Measured properties

- BaZnF4 (at 530 nm, along c): refractive index (lab-measured) 1.517
- KCl (at 2000 nm, cubic, 298 K): refractive index (lab-measured) 1.4753
- ZrO2 (at 589 nm, monoclinic): refractive index (lab-measured) 2.13
- C (at 404.7 nm, diamond): refractive index (lab-measured) 2.4626
- NaAlSi3O8 (at 589 nm, albite, low-temperature modification, middle principal value): refractive index (lab-measured) 1.5326
- BaSi2O5 (at 589 nm, β-sanbornite, greatest principal value): refractive index (lab-measured) 1.624
- CaAl2Si7O18(H2O)7 (C2/m, at 589 nm, stilbite, middle principal value): refractive index (lab-measured) 1.5
- H7KCa2(PO4)4(H2O)2 (at 589 nm, middle principal value): refractive index (lab-measured) 1.53
- Ca2MgSi2O7 (at 589 nm, akermanite, least principal value): refractive index (lab-measured) 1.632
- TlClSe (at 589 nm): refractive index (lab-measured) 2.3
- TlCl (film, visible): refractive index (lab-measured) 2.25
- BeAl2O4 (at 589 nm, chrysoberyl, least principal value): refractive index (lab-measured) 1.732
- NaHSi2O4(OH)2(H2O)2 (at 589 nm, kanemite): refractive index (lab-measured) 1.47
- Ca3(SO4)(CO3)Si(OH)6(H2O)12 (P63, at 589 nm, thaumasite, along c): refractive index (lab-measured) 1.468
- As2Se3 (amorphous, at 163000 nm): refractive index (lab-measured) 3.3
- C (polycrystal, diamond, CVD): refractive index (lab-measured) 2.41
- LiNbO3 (at 3391.3 nm, congruently melting composition, along c, 293 K): refractive index (lab-measured) 2.0822
- Mg5(SiO4)2F2 (at 589 nm, chondrodite, greatest principal value): refractive index (lab-measured) 1.612
- CdTe (film, sputtered film, transparent only above 900 nm): refractive index (lab-measured) 2.7
- KH2PO4 (at 300 nm, tetragonal, in the basal plane, 298 K): refractive index (lab-measured) 1.545
- Na2SO4 (at 589 nm, orthorhombic, greatest principal value): refractive index (lab-measured) 1.4809
- K2SO4 (at 589 nm, arcanite): refractive index (lab-measured) 1.494
- Mg2SiO4 (at 589 nm, forsterite, greatest principal value, 298 K): refractive index (lab-measured) 1.669
- LiF (at 177.1 nm): refractive index (lab-measured) 1.46
- Mg3Si4O10(OH)2 (powder, talc, typical pigment, single average value): refractive index (lab-measured) 1.57
- Ba2NaNb5O15 (at 457.9 nm, greatest principal value): refractive index (lab-measured) 2.4286
- KAl3Si3O10(OH)2 (at 589 nm, muscovite, mean of the principal indices): refractive index (lab-measured) 1.582
- NaCrSi2O6 (C2/c, at 589 nm, ureyite, synthetic, hydrothermal at 20 kbar, least principal value): refractive index (lab-measured) 1.766
- Pt (at 630 nm): refractive index (lab-measured) 2.93
- Fe2(MoO4)3(H2O)8 (at 589 nm, ferrimolybdite, middle principal value): refractive index (lab-measured) 1.733
- SiO2 (at 589 nm, low quartz (α-quartz), in the basal plane): refractive index (lab-measured) 1.5442
- Mn5(SiO4)2(OH)2 (at 589 nm, alleghanyite, greatest principal value): refractive index (lab-measured) 1.792